## LiCuBP2O8(H2O)3 (hexagonal)
Measured results
unit cell: a = 9.52 Å, c = 15.438 Å